Experimental results

By experiment, one obtains for CoO (film, nanocrystalline sputtered film, from (220) reflection) a unit cell of a = 4.26 Å.
Measurements on Mg2Hg (orthorhombic) yield a unit cell of a = 6.219 Å, b = 4.617 Å.
Measurements on Ni49.0Mn25.5Ga20.0Fe5.5 (polycrystal, 14M monoclinic martensite, cubic-derived axes, monoclinic angle gamma 90.4 deg, 298 K) yield a unit cell of a = 6.2 Å, b = 5.764 Å, c = 5.506 Å.
Measurements on Ca2Na2La6Si4P2O24(OH)2 (P63/m, apatite) yield a unit cell of a = 9.62 Å, c = 7.11 Å.
By experiment, one obtains for K3N(SO3)3(H2O)2 a unit cell of a = 11.18 Å, b = 5.776 Å, c = 18.06 Å.
Measurements on AlN (cubic, 300 K) yield a unit cell of a = 4.38 Å.
By experiment, one obtains for Al (cubic, 298 K) a unit cell of a = 4.05 Å.
Measurements on CdTiO3 (perovskite, monoclinically distorted, pseudocubic perovskite subcell, 298 K) yield a unit cell of a = 3.784 Å, b = 3.8 Å, c = 3.784 Å.
By experiment, one obtains for CuMnO2 (powder, crednerite) a unit cell of a = 5.572 Å, b = 2.874 Å, c = 5.873 Å.
Measurements on VF4 (hexagonal) yield a unit cell of a = 5.38 Å, c = 5.16 Å.
Measurements on Fe4N (P-43m, cubic) yield a unit cell of a = 3.795 Å.
By experiment, one obtains for PuO1.51 (α-Pu2O3, body-centred cubic) a unit cell of a = 11.02 Å.